SiC (4H, excitation (exciton) gap, 4.2 K) by measurement -> optical gap 3.27 eV
ZnO (P63mc, film, wurtzite, doped with 2 at.% Al, sputtered at 275 C, optical transmittance and reflectance) by measurement -> optical gap 3.41 eV
ZnSe (film, polycrystalline, RF sputtered at 100 W, optical absorption and ellipsometry) by measurement -> optical gap 2.61 eV
Mg3Bi2 (amorphous, film, possibly lowered by composition fluctuations, optical measurements) by measurement -> optical gap 0.15 eV
Si (amorphous, film, hydrogenated (a-Si:H), glow discharge, undoped, optical transmission) by measurement -> optical gap 1.77 eV
BiTeI (light polarised E parallel to c, possibly direct transition) by measurement -> optical gap 0.46 eV
Si (amorphous, film, hydrogenated (about 10 at.% H), E04 gap (absorption 10^4 cm-1), photothermal deflection spectroscopy) by measurement -> optical gap 1.92 eV
C (graphdiyne, direct, bulk multilayer graphdiyne, approximate, residual hydroxyl groups, optical absorption) by measurement -> optical gap 0.64 eV
Si (amorphous, film, hydrogenated a-Si:H, n-type, phosphorus-doped, PECVD at 220 C) by measurement -> optical gap 1.8 eV
CuInS2 (300 K) by measurement -> optical gap 1.5 eV
Si0.93H0.07 (amorphous, film, a-Si:H, 7% hydrogen, approximate) by measurement -> optical gap 1.7 eV
BiSI (optical absorption) by measurement -> optical gap 1.64 eV
Sb2S3 (Pnma, film, stibnite, approximate, spray-pyrolysed film) by measurement -> optical gap 1.8 eV
InAs (F-43m, zincblende, direct, 300 K) by measurement -> optical gap 0.36 eV
Si (amorphous, film, hydrogenated (a-Si:H), glow discharge, approximate) by measurement -> optical gap 1.7 eV
As4S4 (realgar, photoconductivity) by measurement -> optical gap 2.4 eV
C (amorphous, film, sputtered a-C, 38% sp3, Tauc extrapolation) by measurement -> optical gap 0.4 eV
TiO2 (film, micro-arc oxidation film, undoped, diffuse reflectance) by measurement -> optical gap 3.39 eV
GeO2 (amorphous) by measurement -> optical gap 5.63 eV
AgGaS2 (film, chalcopyrite, nonstoichiometric polycrystalline film, composition Ag0.7GaS1.5, optical absorption) by measurement -> optical gap 2.65 eV
SrLiAl3N4 (UCr4C4-type) by measurement -> optical gap 4.7 eV
SnO2 (direct forbidden, in the basal plane) by measurement -> optical gap 3.57 eV
SnO2 (E perpendicular to c, in the basal plane, 298 K) by measurement -> optical gap 3.48 eV
VO2 (semiconducting low-temperature phase, approximate, gradual absorption edge, optical absorption) by measurement -> optical gap 0.6 eV